{"formula": "Na2SO4 (Fddd, thenardite)", "source": "measured", "density [g/cm³]": 2.659}
{"formula": "CaSiO3 (P21/c, wollastonite-2M (parawollastonite), natural near-ideal sample)", "source": "measured", "density [g/cm³]": 2.922}
{"formula": "Te2(SO4)O3 (Pmn21, calculated from X-ray cell)", "source": "measured", "density [g/cm³]": 4.61}
{"formula": "Bi0.9Tb0.1FeO3 (ceramic, rhombohedral perovskite, X-ray density, nominal composition)", "source": "measured", "density [g/cm³]": 8.32}
{"formula": "NbO (293 K)", "source": "measured", "density [g/cm³]": 7.26}
{"formula": "PbO (P4/nmm, litharge)", "source": "measured", "density [g/cm³]": 9.355}
{"formula": "Eu (cubic, 293 K)", "source": "measured", "density [g/cm³]": 5.245}
{"formula": "AlAs (F-43m, cubic)", "source": "measured", "density [g/cm³]": 3.731}
{"formula": "Bi2Te3 (R-3m, tetradymite structure, from X-ray cell)", "source": "measured", "density [g/cm³]": 7.86}
{"formula": "W (polycrystal, hot-pressed)", "source": "measured", "density [g/cm³]": 19.3}
{"formula": "Bi", "source": "measured", "density [g/cm³]": 9.822}
{"formula": "NaCaB5O9(H2O)8 (ulexite)", "source": "measured", "density [g/cm³]": 1.95}
{"formula": "Os2B5", "source": "measured", "density [g/cm³]": 15.234}
{"formula": "Na10W12O41(H2O)28", "source": "measured", "density [g/cm³]": 4}
{"formula": "Au (printed as specific gravity)", "source": "measured", "density [g/cm³]": 19.29}
{"formula": "CsZnDyTe3 (orthorhombic, calculated from X-ray cell, 153 K)", "source": "measured", "density [g/cm³]": 5.803}
{"formula": "Ar (solid, at triple point, 83.76 K)", "source": "measured", "density [g/cm³]": 1.623}
{"formula": "Fe3O4 (magnetite, approximate, 298 K)", "source": "measured", "density [g/cm³]": 5.18}
{"formula": "Cs", "source": "measured", "density [g/cm³]": 1.992}
{"formula": "Al2SiO5 (andalusite, specific gravity of mineral)", "source": "measured", "density [g/cm³]": 3.18}
{"formula": "Cu6As (P63/mmc, algodonite, calculated from the measured cell)", "source": "measured", "density [g/cm³]": 8.72}
{"formula": "KSmGeSe4 (monoclinic)", "source": "measured", "density [g/cm³]": 4.76}
{"formula": "AlSb", "source": "measured", "density [g/cm³]": 4.279}
{"formula": "CdIn2Se4 (P-42m, direct experimental density, not x-ray)", "source": "measured", "density [g/cm³]": 5.54}
{"formula": "Mg2Si (given as specific gravity)", "source": "measured", "density [g/cm³]": 1.94}
{"formula": "LiH3(SeO3)2 (Pc)", "source": "measured", "density [g/cm³]": 3.391}
{"formula": "Ca3Al2(SiO4)3 (grossularite)", "source": "measured", "density [g/cm³]": 3.61}
{"formula": "Al (typical conductor material)", "source": "measured", "density [g/cm³]": 2.7}
{"formula": "AcBr3 (hexagonal, 298 K)", "source": "measured", "density [g/cm³]": 5.85}
{"formula": "CaF2 (Fm-3m, fluorite, from X-ray cell)", "source": "measured", "density [g/cm³]": 3.186}
{"formula": "Pb (Fm-3m, fcc, from unit cell)", "source": "measured", "density [g/cm³]": 11.342}
{"formula": "Pb0.86La0.14(Zr0.65Ti0.35)0.965O3 (ceramic)", "source": "measured", "density [g/cm³]": 7.45}